Laboratory data

According to lab measurements, ZnO (P63mc, wurtzite) has a piezoelectric coefficient d31 of -5 pC/N.
In the laboratory, BaTiO3 (ceramic, poled) shows a piezoelectric coefficient d31 of -78 pC/N.
In the laboratory, PbZn0.3033Nb0.6067Ti0.09O3 ((100) plate, DC poled along thickness) shows a piezoelectric coefficient d31 of -2100 pC/N.
In the laboratory, BaTiO3 (tetragonal, 298 K) shows a piezoelectric coefficient d31 of -34.7 pC/N.
According to lab measurements, CdSe has a piezoelectric coefficient d31 of -3.9 pC/N.
According to lab measurements, Pb0.99Ca0.01Zr0.53Ti0.47O3 (ceramic, poled) has a piezoelectric coefficient d31 of -77 pC/N.
According to lab measurements, LiNbO3 (R3c) has a piezoelectric coefficient d31 of -0.85 pC/N.
In the laboratory, ZnO (hexagonal, class 6mm) shows a piezoelectric coefficient d31 of -5.2 pC/N.